compound, source, magnetic order
"ErRh4B4 (below 0.7 K, re-entrant from superconducting state)", lab-measured, ferromagnetic
"Gd2O3 (Ia-3, cubic anti-bixbyite, non-collinear)", lab-measured, antiferromagnetic
"GaCMn3 (collinear, low temperature)", lab-measured, antiferromagnetic
MnO (type-II), lab-measured, antiferromagnetic
"Fe0.8Al0.2 (powder, bcc, mechanically alloyed, disordered, nanocrystalline, 298 K)", lab-measured, ferromagnetic
CeAl3 (hexagonal), lab-measured, antiferromagnetic
Dy (planar ferromagnet below Tc), lab-measured, ferromagnetic
"FeOOH (δ, feroxyhyte)", lab-measured, ferrimagnetic
"Gd (P63/mmc, hcp)", lab-measured, ferromagnetic
"HoNiSi2 (Cmcm, CeNiSi2 type)", lab-measured, antiferromagnetic
FeF3 (R-3c), lab-measured, antiferromagnetic
"ErAl (noncollinear, metamagnetic in applied field)", lab-measured, antiferromagnetic
La0.85Ce0.15Fe12B6, lab-measured, antiferromagnetic
BiFeO3 (long-period cycloidal spiral), lab-measured, antiferromagnetic
Dy3Co11B4, lab-measured, ferrimagnetic
"CoPt3 (Pm-3m, Cu3Au type (L1_2))", lab-measured, ferromagnetic